Reported measurements

Researchers measured GaAs (bulk Cr-doped, for Cr, 300 K) and found that its defect level below the conduction band is 0.56 eV.

Researchers measured Si (acceptor, substitutional site, for Au) and found that its defect level below the conduction band is 0.55 eV.